GaAs (cubic) | experimental | elastic constant C12 53.7 GPa
TeO2 (tetragonal, 298 K) | experimental | elastic constant C12 51.2 GPa
Ge (293 K) | experimental | elastic constant C12 47.9 GPa
CdGeAs2 (I-42d, chalcopyrite, 290 K) | experimental | elastic constant C12 59.6 GPa
BN (F-43m, zincblende) | experimental | elastic constant C12 190 GPa
Y3Fe5O12 (adiabatic, 298 K) | experimental | elastic constant C12 107.7 GPa
MgSiO3 (enstatite, orthorhombic pyroxene, 298 K) | experimental | elastic constant C12 72 GPa
Sc (P63/mmc, α, hexagonal close-packed, adiabatic, 293 K) | experimental | elastic constant C12 45.7 GPa
AgCl (293 K) | experimental | elastic constant C12 36.2 GPa
CdTe (cubic, 77 K) | experimental | elastic constant C12 38.3 GPa
Ca3Al2Si3O12 (grossular garnet, 600 K) | experimental | elastic constant C12 91.1 GPa
Zn (hexagonal, adiabatic, 298 K) | experimental | elastic constant C12 34 GPa